Laboratory data

composition & method & formation enthalpy [kcal/mol] \\
\hline
MnCO3 (rhodochrosite, 298 K) & experiment & -213 \\
FeSe0.96 (α, 298 K) & experiment & -16 \\
VCl2 (CdI2 type, 298 K) & experiment & -110 \\
SrSO4 (298 K) & experiment & -345 \\
CdI2 (from solid iodine) & experiment & -49 \\
CoAl (298 K) & experiment & -26 \\
HgO (montroydite, red form) & experiment & -22 \\
CdCl2(NH3)2 (298 K) & experiment & -152 \\
CoCl2 (CdCl2 type, 298 K) & experiment & -74 \\
NbC0.913 & experiment & -31 \\
CoS1.333 (298 K) & experiment & -29 \\
HPO3 & experiment & -227 \\